Experimental results

Rb (273 K) by measurement -> thermal conductivity 58.3 W/(m K)
Pu0.934Ga0.066 (δ, 573 K) by measurement -> thermal conductivity 12.97 W/(m K)
Si (100 K) by measurement -> thermal conductivity 913 W/(m K)
ZrSiO4 (I41/amd, ceramic, zircon, 773 K) by measurement -> thermal conductivity 4.3 W/(m K)
AlN (ceramic, 98% purity) by measurement -> thermal conductivity 200 W/(m K)
Nb (as received, RRR about 56, 4.2 K) by measurement -> thermal conductivity 11.2 W/(m K)
Fe (1073 K) by measurement -> thermal conductivity 30 W/(m K)
WC by measurement -> thermal conductivity 197 W/(m K)
TiS1.5Se0.5 (polycrystal, lattice part, textured polycrystal, in the basal plane, 700 K) by measurement -> thermal conductivity 1.2 W/(m K)
Pt (0.05% impurities, 873 K) by measurement -> thermal conductivity 81.3 W/(m K)
CaCO3 (R-3c, calcite, in the basal plane, 373 K) by measurement -> thermal conductivity 2.72 W/(m K)
Ag (99.98% pure, 291 K) by measurement -> thermal conductivity 420.9 W/(m K)
LiMgPO4 (ceramic, sintered at 950 °C) by measurement -> thermal conductivity 7.1 W/(m K)
SiO2 (quartz, natural mineral, along a, 311 K) by measurement -> thermal conductivity 5.88 W/(m K)
ZrC (fcc) by measurement -> thermal conductivity 20.5 W/(m K)
YAlO3 (along c, 101 K) by measurement -> thermal conductivity 77.6 W/(m K)